Values from experiment

## Pu2(SO4)3(H2O)5 (at 589 nm, greatest principal value)
Experimental results
refractive index: 1.6

## Na2S2O3(H2O)5 (at 589 nm, monoclinic)
Experimental results
refractive index: 1.5

## (NH4)3H(SO4)2 (at 589 nm, letovicite, artificial crystals, least principal value)
Experimental results
refractive index: 1.5

## Al2PO4(OH)3 (at 589 nm, augelite, single listed value)
Experimental results
refractive index: 1.6

## SnO2 (at 589 nm, cassiterite, synthetic crystal, along c)
Experimental results
refractive index: 2.1

## Na2B(OH)4Cl (at 589 nm, teepleite, in the basal plane)
Experimental results
refractive index: 1.5

## CdTe (at 248 nm)
Experimental results
refractive index: 2.5

## K3Cu3FeO2(SO4)4 (at 589 nm, klyuchevskite, least principal value)
Experimental results
refractive index: 1.5

## Cu (at 365 nm, bulk)
Experimental results
refractive index: 1.1

## Fe2SiO4 (Pnma, at 589 nm, fayalite, natural crystal, about 98 mol% (Fe,Mn)2SiO4, middle principal value)
Experimental results
refractive index: 1.9

## Cu2O (cuprite)
Experimental results
refractive index: 2.8

## Ca0.85Na0.15Al1.85Si2.15O8 (at 589 nm, bytownite, triclinic, greatest principal value)
Experimental results
refractive index: 1.6